Reported measurements

AsH3 (Pn-3, cubic) | measured | unit cell a = 6.4 Å
Ge4S6I4 (P-3, trigonal) | measured | unit cell a = 10.64 Å, c = 9.461 Å
NiSb2 (marcasite, 298 K) | measured | unit cell b = 6.317 Å
SrAu2Si2 (I4/mmm, ThCr2Si2 type) | measured | unit cell a = 4.37 Å, c = 10.14 Å
NbSeTe (P63/mmc, 2Ha-NbS2 type) | measured | unit cell a = 3.568 Å, c = 13.053 Å
Al4(OH)8Si4O10 (metahalloysite) | measured | unit cell a = 5.15 Å, b = 8.9 Å
Cu1.8Se (film, cubic) | measured | unit cell a = 5.739 Å
Ba2Cu(BO3)2 | measured | unit cell a = 8.023 Å, b = 11.29 Å, c = 13.889 Å
PbIn6Te10 (cubic) | measured | unit cell a = 19.39 Å
LaCrS3 (monoclinic) | measured | unit cell a = 6 Å, b = 17.12 Å, c = 11.05 Å
LiGaO2 | measured | unit cell a = 5.402 Å, b = 6.372 Å, c = 5.007 Å
K2SO4 (oP28) | measured | unit cell a = 5.77 Å
Rh0.655Ru0.345 (α, annealed at 1700 °C, coexisting with ε) | measured | unit cell a = 3.806 Å
GdPt3 (Fd-3m, C15, arc-melted alloy of nominal RE:Pt 1:3) | measured | unit cell a = 7.577 Å
Y2BeO4 (orthorhombic) | measured | unit cell a = 3.531 Å, b = 9.899 Å, c = 10.4 Å
Pb7Sb8S19 (heteromorphite, monoclinic) | measured | unit cell a = 13.6 Å
ScB12 (cubic) | measured | unit cell a = 7.422 Å
NaLiAl7.67B3Si6O27(OH)4 (R3m, elbaite (tourmaline), 298 K) | measured | unit cell a = 15.842 Å
Na2MnCrF7 (P3121, trigonal weberite type, 298 K) | measured | unit cell a = 7.421 Å, c = 18.166 Å
Na2HPO4(H2O) | measured | unit cell a = 5.565 Å, b = 7.949 Å, c = 5.735 Å
Cl (orthorhombic, Bmab axis setting, 113 K) | measured | unit cell a = 6.24 Å, b = 8.26 Å, c = 4.48 Å
CdS (P63mc, film, wurtzite, nanocrystalline film on silicon nanopillar array, B-doped, B:Cd 0.01 in solution) | measured | unit cell a = 4.117 Å, c = 6.732 Å
Sr0.7Nd0.3Al0.35Nb0.35Ga0.3O3 (cubic perovskite) | measured | unit cell a = 3.879 Å
Fe3C (cementite, Pbnm setting) | measured | unit cell a = 4.518 Å, b = 5.069 Å, c = 6.736 Å